Experimental results

PbTiO3 | measured | elastic constant C13 70 GPa
Ca10(PO4)6F2 (apatite) | measured | elastic constant C13 56 GPa
TeO2 (paratellurite, 298 K) | measured | elastic constant C13 22 GPa
Na2Al2Si3O10(H2O)2 (natrolite, 298 K) | measured | elastic constant C13 26 GPa
(NH4)2SO4 (orthorhombic, 293 K) | measured | elastic constant C13 16 GPa
Mg2SiO4 (wadsleyite, adiabatic, 298 K) | measured | elastic constant C13 110 GPa
In (77 K) | measured | elastic constant C13 45 GPa
SiO2 (quartz, at 1 bar, treated as hexagonal with C14 neglected) | measured | elastic constant C13 13 GPa
ZnO (P63mc, wurtzite) | measured | elastic constant C13 106 GPa